Values from experiment

As measured, ErAs (Fm-3m, NaCl type) is found to have a Curie-Weiss temperature of -1.5 K.
As measured, CeCu2Si2 is found to have a Curie-Weiss temperature of -164 K.
Ti5O9 (Curie-Weiss fit above the transition up to 500 K, with temperature-independent term) was studied experimentally, and its Curie-Weiss temperature equals 46.86 K.
As measured, CsNi0.96Fe0.04Cl3 (4% Fe-doped CsNiCl3, fit 100-300 K) is found to have a Curie-Weiss temperature of -68 K.
Gd0.40Er0.60NiAl was studied experimentally, and its Curie-Weiss temperature equals 25.3 K.
As measured, Fe0.7Co0.3Ti is found to have a Curie-Weiss temperature of 37 K.
EuFe4As12 (Im-3, filled skutterudite) was studied experimentally, and its Curie-Weiss temperature equals 46 K.
As measured, La0.952Mn0.952O3 (R-3c, rhombohedral perovskite) is found to have a Curie-Weiss temperature of 129 K.
As measured, TmPdSb (F-43m, MgAgAs type) is found to have a Curie-Weiss temperature of -3 K.
FeV2O4 (spinel) was studied experimentally, and its Curie-Weiss temperature equals 95 K.
As measured, PrOs4As12 (Im-3, filled skutterudite) is found to have a Curie-Weiss temperature of -26 K.
KFe3(SO4)2(OH)6 (R-3m, jarosite) was studied experimentally, and its Curie-Weiss temperature equals -828 K.
As measured, NiF2 is found to have a Curie-Weiss temperature of -100 K.
As measured, Li0.6Cr0.6Ni0.8O2 (R-3m, α-NaFeO2 type) is found to have a Curie-Weiss temperature of -266 K.
Ba2YRuO6 (Fm-3m, double perovskite) was studied experimentally, and its Curie-Weiss temperature equals -571 K.
As measured, CeFe2Al10 (Cmcm, polycrystal, YbFe2Al10 type, modified Curie-Weiss fit above 100 K) is found to have a Curie-Weiss temperature of -377 K.
As measured, CoSiF6(H2O)6 (low-temperature modification, fit 1.3-4.2 K, perpendicular to hexagonal axis of room-temperature form, in the basal plane) is found to have a Curie-Weiss temperature of -0.15 K.
Sr0.9Ce0.1MnO3 (cubic perovskite, high-temperature fit, 0.3 T) was studied experimentally, and its Curie-Weiss temperature equals 68 K.
As measured, TiBe1.8Cu0.2 (fit between 35 and 120 K) is found to have a Curie-Weiss temperature of 12.5 K.
As measured, Bi0.5Ca0.25Ba0.25Fe0.5Mn0.25Ti0.25O3 (ceramic, double perovskite, after increased pre-sintering) is found to have a Curie-Weiss temperature of -76 K.
Mn0.001Cu0.999 (approximate, spin-glass alloy) was studied experimentally, and its Curie-Weiss temperature equals -2 K.
As measured, TbPtSn (Fe2P type) is found to have a Curie-Weiss temperature of -6 K.
HoCo1.96B2 was studied experimentally, and its Curie-Weiss temperature equals 28 K.
As measured, Mn(OH)2 is found to have a Curie-Weiss temperature of -56 K.
HoCd (Pm-3m, CsCl type, sample with excess rare earth) was studied experimentally, and its Curie-Weiss temperature equals 36 K.
Co0.2Zn0.8Al2O4 (Fd-3m, spinel) was studied experimentally, and its Curie-Weiss temperature equals 12 K.
As measured, MnTe2 (Pa-3, pyrite) is found to have a Curie-Weiss temperature of -530 K.
Fe2Si4O10(OH)2 (ferripyrophyllite) was studied experimentally, and its Curie-Weiss temperature equals -22 K.
As measured, Dy3Ni7B2 (P63/mmc) is found to have a Curie-Weiss temperature of 22.9 K.
As measured, NpB4 (approximate, fitted 80-140 K) is found to have a Curie-Weiss temperature of -30 K.
As measured, NiCl2 (fit above 540 K) is found to have a Curie-Weiss temperature of 28 K.
As measured, TbRu2Si2 is found to have a Curie-Weiss temperature of 10 K.